| composition | Néel temperature [K], experimental |
|---|---|
| MnF2 (P42/mnm, rutile) | 68 |
| Rb2MnF4 | 38 |
| Fe (Fm-3m, film, fcc, about 18 Å film on Cu(001)) | 80 |
| FeF3 (rhombohedral, canted antiferromagnet) | 363 |